InN is a semiconductor whose band gap is 0.7 eV. Consider TlInSe2, which has a band gap of 1.21 eV.